Laboratory data

composition	Poisson's ratio (experimental)
Al (from Voigt-averaged single-crystal constants)	0.347
YS (Fm-3m, NaCl type, along [100])	0.086
CaCO3 (calcite)	0.28
U (polycrystal, β-treated, 298 K)	0.19
SiO2 (quartz, 298 K)	0.06
Au (polycrystal, polycrystalline average)	0.41
Ba8Cu5Si6Ge35 (clathrate, 298 K)	0.22
MoSi2 (I4/mmm, tetragonal, sample density 5.966 g/cm3, about 95% dense, 298 K)	0.165
Al2O3 (ceramic, 99.99% Al2O3, 1.5 um grains)	0.237
Mo (Im-3m, bcc)	0.307
Al (fcc, commercial purity)	0.34
Si3N4 (ceramic)	0.278
Cu (polycrystal, electrolytic tough pitch, cold worked, 298 K)	0.33
C (amorphous, film, amorphous diamondlike carbon)	0.17
BaSO4 (Pnma, barite)	0.31
BaSO4 (barite, isotropic polycrystal average)	0.32